[lab-measured] Tm(Co0.84Mo0.16)12 (I4/mmm, ThMn12 type): unit cell = a = 8.404 Å, c = 4.713 Å